{"formula": "Na (298 K)", "source": "measured", "standard entropy [J/(mol K)]": 51.1}
{"formula": "SiO2 (tridymite, 298 K)", "source": "measured", "standard entropy [J/(mol K)]": 44}
{"formula": "Al2SiO5 (andalusite, 298.15 K)", "source": "measured", "standard entropy [J/(mol K)]": 93.22}
{"formula": "Cr2(SO4)3 (298 K)", "source": "measured", "standard entropy [J/(mol K)]": 269.9}
{"formula": "PuOCl", "source": "measured", "standard entropy [J/(mol K)]": 104.2}
{"formula": "Cu2Se (298 K)", "source": "measured", "standard entropy [J/(mol K)]": 129.8}
{"formula": "GaAs (F-43m, zincblende, 298.15 K)", "source": "measured", "standard entropy [J/(mol K)]": 64.2}
{"formula": "Be (298 K)", "source": "measured", "standard entropy [J/(mol K)]": 9}
{"formula": "Os (298 K)", "source": "measured", "standard entropy [J/(mol K)]": 32.7}
{"formula": "Sr(NO3)2 (298 K)", "source": "measured", "standard entropy [J/(mol K)]": 198.3}
{"formula": "Na2Ti3O7 (monoclinic, 298 K)", "source": "measured", "standard entropy [J/(mol K)]": 233.9}
{"formula": "Fe3C (α-cementite, 298 K)", "source": "measured", "standard entropy [J/(mol K)]": 101.3}